Laboratory data

compound, source, defect level above the valence band [eV]
"GaAs (F-43m, zincblende, acceptor, for Cu)", measured, 0.24
"Si (acceptor, for B)", measured, 0.0457
"Si (interstitial, hole trap, for V)", measured, 0.34
Ge (for Ni-H complex), measured, 0.154
"Si (acceptor, for Pt)", measured, 0.87
"ZnSe (single donor (0/+), for Fe)", measured, 1.25
"Si (donor, 0/+, substitutional, for Pt)", measured, 0.33
"GaAs (Cr3+/Cr4+ transition, hole trap, isolated Cr on Ga site, optical threshold at low temperature, for Cr)", measured, 0.45
"Si (donor, (0/+) transition, for C interstitial)", measured, 0.28
"GaAs (simple acceptor, for Ge)", measured, 0.038
"Si (donor, planar part-of-hexagonal-ring (PHR) configuration, for trivacancy)", measured, 0.12
"GaAs (deep donor, O-implanted Be-doped p-type, approximate, for Be-O complex)", measured, 0.59
"Ge (acceptor, second of two levels, for Mn)", measured, 0.42
"GaP (acceptor, for Be)", measured, 0.057
"Ge (acceptor, for Zn)", measured, 0.033
"GaN (acceptor, -/0, N site, for C)", measured, 0.916